Ta | experimental | work function 4.4 eV
Cu (Fm-3m, (001) face, fcc) | experimental | work function 4.6 eV
W ((110) face, apparent Richardson work function, high-temperature region, 1850 to 2500 K) | experimental | work function 5.7 eV
Ni | experimental | work function 5.2 eV